By experiment, one obtains for Ba3(P3O9)2(H2O)6 (P-1, mean over second 9-coordinate Ba site, for Ba-O) a bond length of 2.91 Å. By experiment, one obtains for MnPS3 (for Mn-S) a bond length of 2.6 Å. By experiment, one obtains for YBa2Cu3O7 (orthorhombic, chain Cu1 to O4, for Cu-O) a bond length of 1.84 Å. By experiment, one obtains for PuNi5 (CaZn5 type, Ni-rich, for Ni-Ni) a bond length of 2.44 Å. Measurements on (S8)3SbI3 (R3m, for Sb-I) yield a bond length of 2.747 Å. Measurements on Ag3SbS3 (for Sb-S) yield a bond length of 2.45 Å. Measurements on ErBa2Cu3O6.99 (Pmmm, orthorhombic, Cu(1)-O(4), along chain, O site partially occupied, for Cu-O) yield a bond length of 1.938 Å. Measurements on U(Ni0.25Cu0.75)2Ge2 (I4/mmm, ThCr2Si2 type, for U-(Ni,Cu)) yield a bond length of 3.234 Å. Measurements on TlI (Cmcm, TlI type, for Tl-I) yield a bond length of 3.35 Å. Measurements on PbTe (for Pb-Te) yield a bond length of 3.22 Å. By experiment, one obtains for RbBF4 (baryte type, mean of 12 neighbours, for Rb-F) a bond length of 3.07 Å. By experiment, one obtains for Ni2SiO4 (olivine, mean of 6 bonds, M2 site, for Ni-O) a bond length of 2.1 Å. Measurements on KUO2AsO4(H2O)3 (abernathyite, mean As-O in AsO4, for As-O) yield a bond length of 1.68 Å. By experiment, one obtains for Ru (longer of two first-shell distances, 6 neighbours, for Ru-Ru) a bond length of 2.72 Å. Measurements on KFe(CrO4)2 (C2/m, yavapaiite type, for Fe-O) yield a bond length of 1.97 Å. By experiment, one obtains for Re (for Re-Re) a bond length of 2.734 Å.